Reported measurements

By experiment, one obtains for LaTe (cubic) a melting point of 1780 °C. Measurements on Rb2O3 yield a melting point of 489 °C. By experiment, one obtains for ZrS2 (approximate) a melting point of 1550 °C. Measurements on KF(H2O)4 (congruent, hydrate, approximate value) yield a melting point of 18 °C. By experiment, one obtains for Au2Bi (maldonite, incongruent) a melting point of 371 °C. By experiment, one obtains for MnCl2(H2O)4 a melting point of 58 °C. Measurements on CeO2 (cubic) yield a melting point of 2600 °C. Measurements on Cu2SiSe3 (incongruent) yield a melting point of 912 °C. By experiment, one obtains for K a melting point of 64 °C. By experiment, one obtains for Si (diamond cubic) a melting point of 1410 °C. Measurements on Ta2Si (incongruent, approximate) yield a melting point of 2460 °C. Measurements on TeBr4 yield a melting point of 386 °C. By experiment, one obtains for YS (cubic) a melting point of 2040 °C. By experiment, one obtains for MgF2 (rutile) a melting point of 1260 °C. Measurements on ZrI4 (under elevated pressure, sublimes at 431 C) yield a melting point of 499 °C. By experiment, one obtains for Pb2SiO4 a melting point of 750 °C.